Reported measurements

MgSiO3 (perovskite) | experimental | elastic constant C12 144 GPa
KH2AsO4 (I-42d, tetragonal, 293 K) | experimental | elastic constant C12 0.77 GPa
Ta (Im-3m, bcc) | experimental | elastic constant C12 158.16 GPa
Si (cubic) | experimental | elastic constant C12 65 GPa
ZnS (300 K) | experimental | elastic constant C12 62.7 GPa
Pb | experimental | elastic constant C12 40.9 GPa
Al2O3 (298 K) | experimental | elastic constant C12 162.6 GPa
Cd (P63/mmc, hcp, 300 K) | experimental | elastic constant C12 39.72 GPa
Ni (bulk value) | experimental | elastic constant C12 147 GPa
Si (598 K) | experimental | elastic constant C12 62.06 GPa
Al (Fm-3m, fcc, 300 K) | experimental | elastic constant C12 60.35 GPa
W (adiabatic, 298 K) | experimental | elastic constant C12 205 GPa
SiO2 (α-quartz, just below alpha-beta transition, 843 K) | experimental | elastic constant C12 -27.4 GPa
Na (Im-3m, bcc, extrapolated to 4.2 K from 78-195 K data, 4.2 K) | experimental | elastic constant C12 7.09 GPa
Cd (hexagonal, adiabatic, 298 K) | experimental | elastic constant C12 40 GPa
Zn (hexagonal, 298 K) | experimental | elastic constant C12 34 GPa
PbMoO4 (I41/a, wulfenite, 298 K) | experimental | elastic constant C12 63 GPa
Pd (300 K) | experimental | elastic constant C12 176.04 GPa
Rb (Im-3m, bcc, 298 K) | experimental | elastic constant C12 2.1 GPa
InAs (300 K) | experimental | elastic constant C12 48.57 GPa
SrCl2 (Fm-3m, fluorite, 300 K) | experimental | elastic constant C12 16 GPa
InP (F-43m, zinc blende, 300 K) | experimental | elastic constant C12 57.3 GPa
AgBr | experimental | elastic constant C12 32.8 GPa
Ag0.9164In0.0836 (298 K) | experimental | elastic constant C12 89 GPa
BeO (bromellite) | experimental | elastic constant C12 126.5 GPa
Au (isothermal, 293 K) | experimental | elastic constant C12 156.8 GPa
Bi (295 K) | experimental | elastic constant C12 24.9 GPa
KBr (Fm-3m, NaCl type, 298 K) | experimental | elastic constant C12 5.8 GPa
Sc (P63/mmc, hcp, 300 K) | experimental | elastic constant C12 39.7 GPa
ZnO | experimental | elastic constant C12 119.7 GPa
Co2SiO4 (500 K) | experimental | elastic constant C12 97.9 GPa
Mg2SiO4 (α) | experimental | elastic constant C12 64 GPa